Values from experiment

- Mn0.9Cu0.1: Néel temperature (lab-measured) 468 K
- ErPd2Sn: Néel temperature (lab-measured) 0.7 K
- LaVO3 (distorted perovskite, V sublattice, onset of weak ferromagnetism): Néel temperature (lab-measured) 128 K
- CuF2 (canted, weak ferromagnet): Néel temperature (lab-measured) 69 K
- MnTe2: Néel temperature (lab-measured) 80 K
- Fe1.5Rh0.5O3: Néel temperature (lab-measured) 783 K
- Fe0.8W0.2O0.6F2.4 (powder, annealed 45 h at 600 C, disordered): Néel temperature (lab-measured) 283 K
- Cr (bulk): Néel temperature (lab-measured) 310 K
- MnTe (HEX): Néel temperature (lab-measured) 307 K
- CoCl2(H2O)2: Néel temperature (lab-measured) 17.2 K
- PrMn2Si2: Néel temperature (lab-measured) 348 K
- FeTe (tetragonal, 5 nm thick CVD nanoplate): Néel temperature (lab-measured) 45 K
- EuZn2: Néel temperature (lab-measured) 20 K
- (NH4)2IrCl6: Néel temperature (lab-measured) 2.16 K
- NiBr2(H2O)6 (monoclinic): Néel temperature (lab-measured) 8.3 K
- CoRh2S4 (spinel): Néel temperature (lab-measured) 400 K